Values from experiment

## NaCl (cation vacancy, migration enthalpy, for Na)
Experimental results
vacancy migration energy: 0.71 eV

## Fe (α (bcc), ferromagnetic)
Experimental results
vacancy migration energy: 0.55 eV

## Si (neutral vacancy)
Experimental results
vacancy migration energy: 0.45 eV

## Fe (α (bcc))
Experimental results
vacancy migration energy: 0.55 eV

## KCl (for Cl)
Experimental results
vacancy migration energy: 1 eV

## Si (doubly positive vacancy V++)
Experimental results
vacancy migration energy: 0.33 eV

## Zr (P63/mmc, hcp)
Experimental results
vacancy migration energy: 1 eV

## NaCl (for Na)
Experimental results
vacancy migration energy: 0.66 eV

## Au
Experimental results
vacancy migration energy: 0.66 eV

## PbF2 (Fm-3m, β, fluorite, 100 ppm Na+ doped, for F)
Experimental results
vacancy migration energy: 0.22 eV

## KI (cation vacancy, for K)
Experimental results
vacancy migration energy: 0.72 eV

## CsCl (for Cl)
Experimental results
vacancy migration energy: 0.3 eV